As measured, Er (along c, 298 K) is found to have a thermal conductivity of 18.4 W/(m K). Zr0.2Ce0.2Hf0.2Ti0.2Sn0.2O2 (Fm-3m, ceramic, fluorite, 298 K) was studied experimentally, and its thermal conductivity equals 1.28 W/(m K).